- Ni: saturation magnetostriction (measured) -40 10⁻⁶
- Eu3Fe5O12 (Ia-3d, garnet, along [111], 298 K): saturation magnetostriction (measured) 1.8 10⁻⁶